Values from experiment

According to lab measurements, CdS (3.5e+15 carriers per cm³, n-type, compensated, Hall, 300 K) has an electron mobility of 310 cm²/(V s).

In the laboratory, GaAs (film, 2e+18 carriers per cm³, n-type, Se-doped epitaxial layer, 300 K) shows an electron mobility of 1650 cm²/(V s).

According to lab measurements, Bi2S3 (Pnma, polycrystal, 3.8e+19 carriers per cm³, orthorhombic, n-type, doped with 0.5 wt% SnCl4, Hall, 298 K) has an electron mobility of 31 cm²/(V s).

According to lab measurements, SrTiO3 (approximate, 298 K) has an electron mobility of 6 cm²/(V s).

According to lab measurements, Ga0.47In0.53As (film, lattice-matched to InP, undoped, 77 K) has an electron mobility of 155000 cm²/(V s).

In the laboratory, CdSnAs2 (1.1e+18 carriers per cm³, Hall) shows an electron mobility of 3140 cm²/(V s).

According to lab measurements, PrB4 (ceramic, 1.6e+22 carriers per cm³, single-band analysis, corrected for porosity, Hall, 293 K) has an electron mobility of 9.7 cm²/(V s).

In the laboratory, In2O3 (film, 1e+20 carriers per cm³, Ti-doped, approximate) shows an electron mobility of 120 cm²/(V s).

According to lab measurements, Ge (maximum (intrinsic or purest) value, 300 K) has an electron mobility of 3900 cm²/(V s).

According to lab measurements, InP (2.3e+07 carriers per cm³, Fe-doped, semi-insulating, resistivity 7.6e7 ohm cm) has an electron mobility of 2900 cm²/(V s).

In the laboratory, HgTe (film, 7e+16 carriers per cm³, epitaxial, pyrolytic growth at 270 C, Hall, 77 K) shows an electron mobility of 63900 cm²/(V s).

In the laboratory, TiO2 (P42/mnm, rutile, slightly oxygen-deficient, 300 K) shows an electron mobility of 0.1 cm²/(V s).

According to lab measurements, Ga0.47In0.53As (Hall) has an electron mobility of 10000 cm²/(V s).

In the laboratory, Mg3Sb2 (hexagonal, 300 K) shows an electron mobility of 19 cm²/(V s).

According to lab measurements, Ga2O3 (β, undoped, approximate) has an electron mobility of 100 cm²/(V s).

In the laboratory, InSb (largest measured, nearly pure, 300 K) shows an electron mobility of 78000 cm²/(V s).

In the laboratory, ZnO (film, 5.6e+18 carriers per cm³, n-type, phosphorus-implanted, annealed below 750 C, Hall, 298 K) shows an electron mobility of 31 cm²/(V s).

In the laboratory, GaAs (film, n-type, vapor phase epitaxial, 1.42e15 cm-3 carriers at 300 K, Hall, 77 K) shows an electron mobility of 46300 cm²/(V s).

In the laboratory, PbTe (298 K) shows an electron mobility of 1600 cm²/(V s).

According to lab measurements, Ga2O3 (β, n-type, floating zone, along [100]) has an electron mobility of 83 cm²/(V s).

In the laboratory, InGaZnO4 (amorphous, film, 7.7e+19 carriers per cm³, n-type, nominal target composition, film Zn content differs, Hall, 298 K) shows an electron mobility of 21 cm²/(V s).

In the laboratory, ZnO (approximate maximum over temperature, 80 K) shows an electron mobility of 2000 cm²/(V s).

According to lab measurements, Sn (gray tin (α), Γ8 band electrons, 100 K) has an electron mobility of 120000 cm²/(V s).

According to lab measurements, ZnO (film, 2.9e+20 carriers per cm³, Al-doped, 30 wt.% dopant in source pellet, deposited at 250 C, Hall) has an electron mobility of 50 cm²/(V s).